{"formula": "UAlMn (P63/mmc, MgZn2 type (C14))", "source": "lab-measured", "unit cell": "c = 8.27 Å"}
{"formula": "CuSbS2 (wolfsbergite, Pnma setting)", "source": "lab-measured", "unit cell": "a = 6.01 Å, b = 3.78 Å, c = 14.46 Å"}
{"formula": "Na6GaP3 (triclinic)", "source": "lab-measured", "unit cell": "a = 7.971 Å, b = 7.967 Å, c = 16.919 Å"}
{"formula": "Cr5Si3 (I4/mcm, tetragonal)", "source": "lab-measured", "unit cell": "a = 9.16 Å, c = 4.64 Å"}
{"formula": "HgBa2Ca3Cu4O10 (P4/mmm, Hg-1234, tetragonal)", "source": "lab-measured", "unit cell": "a = 3.854 Å, c = 19.006 Å"}
{"formula": "CoP3 (Im-3, skutterudite)", "source": "lab-measured", "unit cell": "a = 7.705 Å"}
{"formula": "CdPtF6 (R-3, powder, LiSbF6 type)", "source": "lab-measured", "unit cell": "a = 5.12 Å, c = 14.62 Å"}
{"formula": "BN (P63mc, hexagonal)", "source": "lab-measured", "unit cell": "c = 6.661 Å"}
{"formula": "BaSb2S4", "source": "lab-measured", "unit cell": "a = 8.99 Å, b = 8.2 Å, c = 20.6 Å"}
{"formula": "Sr2FeMoO6 (I4/m, polycrystal, tetragonal double perovskite)", "source": "lab-measured", "unit cell": "a = 5.571 Å, c = 7.896 Å"}
{"formula": "CdSe (P63mc, wurtzite)", "source": "lab-measured", "unit cell": "a = 4.309 Å, c = 7.021 Å"}
{"formula": "Nd2NiO4 (distorted K2NiF4 type, tetragonal cell, monoclinic distortion neglected)", "source": "lab-measured", "unit cell": "a = 3.81 Å, c = 12.31 Å"}
{"formula": "LaAlO3 (pseudocubic perovskite cell, substrate)", "source": "lab-measured", "unit cell": "a = 3.794 Å"}
{"formula": "SmBa2Cu3O6 (tetragonal, oxygen-deficient)", "source": "lab-measured", "unit cell": "a = 3.884 Å, c = 11.822 Å"}
{"formula": "CuFeO2 (R-3m, CsCl2I type)", "source": "lab-measured", "unit cell": "a = 3.028 Å, c = 17.094 Å"}
{"formula": "LiNbO3 (rhombohedral, regression of lattice parameter data, value at 0 C, 273 K)", "source": "lab-measured", "unit cell": "a = 5.147 Å, c = 13.86 Å"}
{"formula": "Ti3Al (P63/mmc, powder, D0_19, 25.5 at.% Al)", "source": "lab-measured", "unit cell": "a = 5.798 Å, c = 4.641 Å"}
{"formula": "Na2GeS3 (monoclinic)", "source": "lab-measured", "unit cell": "a = 6.952 Å"}
{"formula": "YOBr (P4/nmm, tetragonal, PbFCl type)", "source": "lab-measured", "unit cell": "a = 3.845 Å, c = 8.255 Å"}
{"formula": "BaSnO3", "source": "lab-measured", "unit cell": "a = 4.117 Å"}
{"formula": "Na2LaSiO4(OH) (Pnma setting)", "source": "lab-measured", "unit cell": "c = 6.81 Å"}
{"formula": "YbOBr (P4/nmm, PbFCl type)", "source": "lab-measured", "unit cell": "a = 3.785 Å"}
{"formula": "CuRh2O4 (tetragonally distorted spinel)", "source": "lab-measured", "unit cell": "a = 8.702 Å, c = 7.914 Å"}
{"formula": "NpO2B8O11(OH)4", "source": "lab-measured", "unit cell": "a = 6.443 Å, b = 16.705 Å, c = 10.984 Å"}